Laboratory data

Task: give the experimental result for EuZn13 (Fm-3c, NaZn13 type).
Answer: Curie-Weiss temperature 18 K

Task: give the experimental result for DyBa2Cu3O7 (oxygen deficiency delta unspecified; Curie-Weiss fit).
Answer: Curie-Weiss temperature -27 K

Task: give the experimental result for GdH3 (polycrystal).
Answer: Curie-Weiss temperature -3 K

Task: give the experimental result for LuMn4Al8 (I4/mmm, ThMn12 type).
Answer: Curie-Weiss temperature 10 K